formula	elastic constant C44 (measured) [GPa]
Sn (white, 408 K)	18.87
Al (293 K)	28.5
Bi (293 K)	11.3
CaF2 (Fm-3m, fluorite)	33.7
KCl (Fm-3m, rock-salt, 293 K)	6.2
Sc (P63/mmc, α, close-packed hexagonal, 300 K)	27.2
MoS2	18.6
KTaO3 (cubic, 298 K)	109
SnTe (cubic, 293 K)	9.7
KH2AsO4 (I-42d, tetragonal, 293 K)	10.75
Nb (Im-3m, bcc)	30.97
AlAs (cubic, 298 K)	59.4
Mg1.84Fe0.16SiO4 (olivine, 298 K)	66.7
Hf (P63/mmc, hcp, contains 4.1 mass% Zr, 173 K)	57.9
AlSb (cubic)	40.7
Cr (Im-3m, bcc, adiabatic, 300 K)	100
TlCl	7.6
GaAs	59.2
V (300 K)	43
Dy (hexagonal, 4.2 K)	27
NaAlSi2O6 (jadeite, 298 K)	88
Ti0.7163Cr0.2837 (Im-3m, β (bcc), brine quenched, 298 K)	47.7
Ti (P63/mmc, hcp, 873 K)	34.8
Al (Fm-3m, fcc)	28
Ag2SO4(NH3)4 (P-421c, 293 K)	7.9
FeS2 (pyrite, 301 K)	106.8
Fe0.92O (wüstite, 298 K)	44.7
Cu (300 K)	75.38
Al71Ni16Co13 (decagonal quasicrystal (S1-type superstructure))	70.19
Nb3Sn (Pm-3n, A15)	40.8
Pb0.47Sn0.53Te (Fm-3m, NaCl structure, 298 K)	14.1
Fe0.951Si0.049 (cubic, adiabatic, 298 K)	122.2